[measured] FeClMoO4 (powder, tetragonal layered, approximate): Néel temperature = 70 K
[measured] EuF2: Néel temperature = 1 K